Researchers measured Na2Al2Si3O10(H2O)2 (at 589 nm, natrolite, single value) and found that its refractive index is 1.49. Researchers measured CaMgSi2O6 (at 589 nm, diopside, natural gem material, typical value, greatest principal value) and found that its refractive index is 1.701. When S (at 589 nm, optically biaxial crystal, least principal value, 293 K) is measured, the refractive index is 1.9579. Researchers measured BaTiO3 (at 457.9 nm, in the basal plane, 298 K) and found that its refractive index is 2.5637.